Experimental results

Task: give the experimental result for GaAs (with AlAs, GaAs's edge is higher, 298 K).
Answer: size of the valence band offset 0.474 eV

Task: give the experimental result for Al0.5Ga0.5As (with GaAs).
Answer: size of the valence band offset 0.21 eV

Task: give the experimental result for CuInS2 (with CuI).
Answer: size of the valence band offset 0.1 eV

Q: What size of the valence band offset has been measured for GaAs (approximate, (001) superlattice, with AlAs, GaAs's edge is higher)?
A: 0.55 eV.

Q: What size of the valence band offset has been measured for CdTe (film, 8 nm Te on 2.4 um CdTe, with Te, Te's edge is higher)?
A: 0.63 eV.

Task: give the experimental result for ZnTe (amorphous Ge on cleaved ZnTe, with Ge, Ge's edge is higher).
Answer: size of the valence band offset 0.95 eV

Q: What size of the valence band offset has been measured for SrTiO3 (film, oxide grown by MBE, with GaAs, GaAs's edge is higher)?
A: 2.5 eV.

Task: give the experimental result for Si (amorphous, film, hydrogenated amorphous Si (a-Si:H, p-type) on crystalline Si (n-type), with Si).
Answer: size of the valence band offset 0.4 eV

Q: What size of the valence band offset has been measured for Ge (film, (-1-1-1) face, Ge on GaAs (-1-1-1)As (1x1), 18 A Ge, with GaAs, Ge's edge is higher)?
A: 0.67 eV.

Q: What size of the valence band offset has been measured for HfO2 (PEALD HfO2, with GaN, GaN's edge is higher)?
A: 1.5 eV.

Task: give the experimental result for ZnTe (with CdTe).
Answer: size of the valence band offset 0.05 eV

Q: What size of the valence band offset has been measured for Si (no intralayer, with SiO2)?
A: 4.9 eV.